Reported measurements

YBa2Cu3O7 (ceramic, sinter-forged, along c, 298 K) by measurement -> longitudinal speed of sound 3.77 km/s